Measured properties

composition	elastic constant C12 (measured) [GPa]
Mg (P63/mmc, hcp, 298 K)	26.2
KBr (fcc, isothermal, converted from adiabatic, 300 K)	4.57
Be (75 K)	27.6
GaAs (zincblende, 300 K)	53.8